Experimental results

## PrOOH (monoclinic)
Experimental results
monoclinic angle β: 107.81 °

## WAs2
Experimental results
monoclinic angle β: 119.52 °